compound	unit cell (lab-measured)
Na3O(NO2) (Pm-3m, anti-perovskite type)	a = 4.605 Å
KYSiS4 (monoclinic)	a = 6.37 Å, b = 6.56 Å, c = 8.61 Å
Au0.9Mg2Si0.1 (PbCl2 type, quenched from 790 C)	a = 8.45 Å, b = 6.11 Å, c = 4.435 Å
Th2N3 (hexagonal)	a = 3.87 Å, c = 6.16 Å
ThB4 (tetragonal)	a = 7.256 Å, c = 4.113 Å
Ti4Ni2O (Fd-3m, E9_3)	a = 11.3 Å
KCr5Se8 (monoclinic, unique axis c, gamma = 104.53 deg)	a = 18.66 Å, b = 8.98 Å, c = 3.59 Å
H2 (close-packed hexagonal, 2 K)	a = 3.76 Å, c = 6.13 Å